Measured properties

Q: What melting point has been measured for TlGaGe3S8 (monoclinic, incongruent)?
A: 777 °C.

Q: What melting point has been measured for N2H4H2SO4 (orthorhombic)?
A: 254 °C.

Task: give the experimental result for Zr2Be17.
Answer: melting point 1980 °C

Task: give the experimental result for TiB (orthorhombic).
Answer: melting point 2190 °C

Q: What melting point has been measured for Rb (rounded to nearest 10 C)?
A: 40 °C.

Q: What melting point has been measured for MgAl2O4 (cubic)?
A: 2115 °C.

Task: give the experimental result for K3GdCl6 (β, congruent).
Answer: melting point 825 °C

Q: What melting point has been measured for CdTeO3?
A: 790 °C.

Q: What melting point has been measured for Cr3C2?
A: 1800 °C.

Task: give the experimental result for YC2 (approximate).
Answer: melting point 2400 °C

Q: What melting point has been measured for BaCl2 (β)?
A: 963 °C.

Q: What melting point has been measured for Br2 (orthorhombic)?
A: -7 °C.

Task: give the experimental result for SiO2 (α-quartz (high-temperature form), metastable melting of superheated crystal).
Answer: melting point 1600 °C

Q: What melting point has been measured for B5H9?
A: -46.74 °C.

Task: give the experimental result for ZnSnP2 (incongruent, peritectic).
Answer: melting point 667 °C

Q: What melting point has been measured for VSi2 (P6222, C40)?
A: 1650 °C.